Experimental results

As measured, Cr3Si (Pm-3n, A15) is found to have a microindentation hardness of 1005 kgf/mm². NbB2 (load 30 g) was studied experimentally, and its microindentation hardness equals 2600 kgf/mm².